Measured properties

[measured] ZnS (P63mc, wurtzite, in the basal plane): refractive index = 2.347
[measured] LaBr3 (at 380 nm, Ce-doped): refractive index = 2.31
[measured] CaMg0.7Fe0.3(SiO3)2 (at 589 nm, salite (monoclinic pyroxene), middle principal value): refractive index = 1.692
[measured] ZnAs2O4 (P21/c, at 589 nm, leiteite, greatest principal value): refractive index = 1.98
[measured] Ca5(PO4)3F (at 589 nm, fluorapatite, natural mineral, blue-green, Finland, along c): refractive index = 1.629
[measured] NaAlSiO4 (at 589 nm, carnegieite, single listed value): refractive index = 1.52
[measured] BeMg3Al8O16 (at 589 nm, taaffeite, along c): refractive index = 1.717
[measured] KNO3 (at 589 nm, nitre, greatest principal value): refractive index = 1.5052
[measured] LiAlSi2O6 (C2, at 589 nm, spodumene, least principal value): refractive index = 1.653
[measured] AlSb (approximate): refractive index = 3.4
[measured] KCa4Si8O20F(H2O)8 (at 589 nm, apophyllite, mean refractive index): refractive index = 1.53
[measured] KBr (rounded value): refractive index = 1.5
[measured] SiO2 (film, approximate, at midpoint of transparency range): refractive index = 1.48
[measured] H2O (at 590 nm, hexagonal ice, along c): refractive index = 1.313
[measured] Mg2Si2O6 (Pbca, at 589 nm, enstatite (orthopyroxene), pure end-member, middle principal value): refractive index = 1.653
[measured] Ag (at 2000 nm): refractive index = 0.68
[measured] ZnMn2O4 (at 589 nm, hetaerolite, in the basal plane): refractive index = 2.35
[measured] Tl2Fe(SO4)2(H2O)6 (at 589 nm, greatest principal value): refractive index = 1.6162
[measured] Sb2Se3 (amorphous, at 1550 nm): refractive index = 3.285
[measured] Pb2Ca6(SO4)2(OH)2(H2O)4Mn(Si3O9)2 (C2/m, at 589 nm, roeblingite, greatest principal value): refractive index = 1.678
[measured] CaMgSiO4 (at 589 nm, monticellite, greatest principal value): refractive index = 1.652
[measured] CsAlSiO4 (at 589 nm, optically isotropic): refractive index = 1.574
[measured] NH4WO3F (at 589 nm): refractive index = 1.985
[measured] Ca2Mn(PO4)2(H2O)2 (P-1, at 589 nm, fairfieldite, greatest principal value): refractive index = 1.654
[measured] NaYSiO4 (at 589 nm, in the basal plane): refractive index = 1.832
[measured] KAl2(PO4)2OH(H2O)2 (at 589 nm, monoclinic, least principal value): refractive index = 1.562
[measured] Na2Ca2Si9Al6O30(H2O)8 (at 589 nm, least principal value): refractive index = 1.5073
[measured] FeSiO3 (Pbca, at 589 nm, orthoferrosilite, greatest principal value): refractive index = 1.789
[measured] ZrO2 (mean index, visible light): refractive index = 2.2
[measured] SbI3 (lithium light, in the basal plane): refractive index = 2.78
[measured] C (at 435.8 nm, diamond): refractive index = 2.448
[measured] Ba(ClO3)2(H2O) (at 589 nm, monoclinic, middle principal value): refractive index = 1.577